Reported measurements

Experiments find that Ce (3d5/2, for Ce) has a core-level binding energy of 883.5 eV.
Experiments find that Mg2Cu (2p, relative to Fermi level, for Mg) has a core-level binding energy of 49.8 eV.
Experiments find that Si (powder, cubic, Si 2p, Si-Si component, in unmilled Si/graphite/h-BN powder mixture, for Si) has a core-level binding energy of 98.8 eV.
Experiment gives Al2O3 (1s, referenced to adventitious C 1s at 284.9 eV, for O) a core-level binding energy of 531.5 eV.
Experiments find that MnO2 (1s, C 1s at 284.8 eV, for O) has a core-level binding energy of 529.8 eV.
Experiment gives K2TiF6 (2p3/2, C 1s reference 284.8 eV, for Ti) a core-level binding energy of 462.1 eV.
Experiments find that Ta (4d3/2, for Ta) has a core-level binding energy of 238.6 eV.
Experiments find that C (graphite, C 1s, sp2 carbon, for C) has a core-level binding energy of 284.1 eV.
Experiments find that Rh (Rh 3d5/2, C 1s reference 285.0 eV, for Rh) has a core-level binding energy of 307.1 eV.
Experiment gives Lu (5s, for Lu) a core-level binding energy of 57.3 eV.
Experiment gives Al (2s, for Al) a core-level binding energy of 118 eV.
Experiments find that Dy (4d, unresolved, for Dy) has a core-level binding energy of 154 eV.
Experiment gives CuS (2p, for S) a core-level binding energy of 162.2 eV.
Experiments find that Tl (4f7/2, for Tl) has a core-level binding energy of 117.8 eV.
Experiments find that Ho (4p1/2, for Ho) has a core-level binding energy of 349 eV.
Experiments find that NaI (2s1/2, relative to conduction band bottom, for Na) has a core-level binding energy of 61.3 eV.
Experiments find that PtO2 (O 1s, average of database entries, for O) has a core-level binding energy of 531.7 eV.
Experiment gives Fe3O4 (Fe 2p, for Fe) a core-level binding energy of 711.4 eV.
Experiments find that BaO (O 2s, for O) has a core-level binding energy of 20.4 eV.
Experiments find that ZrO2 (film, tetragonal, Zr 3d5/2, as-deposited film, for Zr) has a core-level binding energy of 181.7 eV.
Experiment gives Sc (2s, relative to vacuum level (work function added), for Sc) a core-level binding energy of 501.5 eV.
Experiment gives BiOCl0.5Br0.5 (powder, 4f5/2, nanosheets, for Bi) a core-level binding energy of 164.7 eV.
Experiment gives Re3Cl9 (4f7/2, for Re) a core-level binding energy of 43.2 eV.
Experiment gives Cd (M5 (3d5/2), for Cd) a core-level binding energy of 404 eV.